Task: give the experimental result for KCl (Fm-3m, 500 K).
Answer: thermal conductivity 3.8 W/(m K)

Task: give the experimental result for SiO2 (amorphous, 366.5 K).
Answer: thermal conductivity 1.44 W/(m K)

Task: give the experimental result for Mg (99.6% pure, 573.15 K).
Answer: thermal conductivity 131.42 W/(m K)

Q: What thermal conductivity has been measured for SiC (ceramic, Be impurity)?
A: 270 W/(m K).